Reported measurements

composition, source, diffusion prefactor D0 [cm²/s]
"PbSe (for Cu, 366 to 793 K)", measured, 2e-05